Measured properties

Researchers measured UO3 (orthorhombic) and found that its unit cell is a = 13.01 Å, c = 7.51 Å.
When N (Pa-3, α, phase stable below -237.6 C) is measured, the unit cell is a = 5.66 Å.
Researchers measured SrMoO3 (perovskite, cubic or pseudocubic cell) and found that its unit cell is a = 3.98 Å.
Researchers measured Co (Fm-3m, fcc (α), 793 K) and found that its unit cell is a = 3.57 Å.
Researchers measured SiO2 (low tridymite (monoclinic Cc)) and found that its unit cell is a = 18.5 Å, b = 5 Å, c = 25.8 Å.
Researchers measured NaDyS2 (R-3m, α-NaFeO2 type) and found that its unit cell is a = 3.98 Å, c = 19.92 Å.
When RbCd13 (Fm-3c, D2_3) is measured, the unit cell is a = 13.88 Å.
When Al0.60Sc0.40N (P63mc, film, wurtzite, as-grown epitaxial film on sapphire, 298 K) is measured, the unit cell is a = 3.33 Å, c = 4.94 Å.